Experiment gives Cr3B4 (300 to 1300 K) a linear thermal expansion coefficient of 11.8 10⁻⁶/K.